formula & method & unit cell \\
\hline
Zr (Im-3m, bcc, at the alpha-beta transition, 1135 K) & experiment & a = 3.616 Å \\
Ca4Mg(UO2)2(CO3)6F2(H2O)17 (albrechtschraufite, triclinic cell) & experiment & c = 11.636 Å \\
ZnSe (F-43m, zincblende (B3)) & experiment & a = 5.666 Å \\
Na0.5CoO2 (298 K) & experiment & a = 4.876 Å, b = 5.631 Å, c = 11.13 Å \\
Cu1.8Ge1.2As0.6Se2.4 (F-43m, sphalerite) & experiment & a = 5.557 Å \\
ThS2 (powder, PbCl2 type) & experiment & b = 7.262 Å \\
Rh3Ta (Pm-3m, L1_2) & experiment & a = 3.86 Å \\
Fe (Fm-3m, γ, fcc) & experiment & a = 3.67 Å \\
Na2Mg(CO3)2 (R-3, eitelite) & experiment & a = 4.942 Å, c = 16.406 Å \\
AgNO3 (R-3c, calcite type, 423 K) & experiment & a = 5.168 Å, c = 16.903 Å \\
KCl (cubic) & experiment & a = 6.293 Å \\
NiP2 (monoclinic, NiP2 type, annealed at 700 C, with Ni5P4) & experiment & a = 6.356 Å \\
PrZn11 (I41/amd, powder, BaCd11 type) & experiment & a = 10.65 Å, c = 6.85 Å \\
GaAs (rounded to two digits, 298 K) & experiment & a = 5.6 Å \\
LaZrO2N (orthorhombic perovskite) & experiment & a = 5.872 Å, b = 8.25 Å, c = 5.81 Å \\
FePd (L1_0) & experiment & a = 3.855 Å, c = 3.714 Å \\
K2ZnSn2Se6 (tetragonal) & experiment & a = 8.151 Å, c = 19.57 Å \\
NdNiO3 (orthorhombic) & experiment & a = 5.384 Å, b = 5.384 Å, c = 7.615 Å \\
Co7Mo6 (R-3m, μ (Fe7W6 type)) & experiment & a = 4.762 Å, c = 25.615 Å \\
Gd3Ga5O12 (garnet) & experiment & a = 12.384 Å \\
YbRh1.1Sn3.0 (cubic, approximate composition) & experiment & a = 13.735 Å \\
K3ScCl6 (powder, K3MoCl6 type, 298 K) & experiment & a = 12.265 Å, b = 7.58 Å, c = 12.828 Å \\
CoSO4(H2O)4 (aplowite) & experiment & a = 5.952 Å, b = 13.576 Å, c = 7.908 Å \\
MgClBr(H2O)6 (MgCl2·6H2O type, monoclinic) & experiment & a = 10.053 Å, b = 7.243 Å, c = 6.16 Å \\